- BeO (for Be, 1763 to 1993 K): diffusion prefactor D0 (experimental) 1.23e-06 cm²/s